Experimental results

K2MnCl4(H2O)2 (I4/mmm, tetragonal, for K-Cl) by measurement -> bond length 3.3 Å
PdF2 (P42/mnm, powder, rutile, four shorter bonds of octahedron, for Pd-F) by measurement -> bond length 2.2 Å